formula, source, longitudinal speed of sound [km/s]
"Fe0.92O (Fm-3m, rock salt, Hill average of single-crystal constants, 298 K)", measured, 6.5
"Fe2SiO4 (isotropic average, from elastic constants, 700 K)", measured, 6.7
KI (along [110]), measured, 2.5
"Al2O3 (sapphire, along c)", measured, 11
"MnO (isotropic average from elastic moduli, 400 K)", measured, 6.6
"Th (quasi-isotropic, 298 K)", measured, 2.8
"SrTiO3 (along [100], 293 K)", measured, 7.9
"KAlSi3O8 (orthoclase, mean value for mineral)", measured, 5.9